Laboratory data

When BaZrSi3O9 (at 589 nm, bazirite, in the basal plane) is measured, the refractive index is 1.6813.